Experimental results

AlN (oxygen impurity 1e20-5e20 cm-3, 80 K) | experimental | thermal conductivity 290 W/(m K)
Cu (573 K) | experimental | thermal conductivity 373 W/(m K)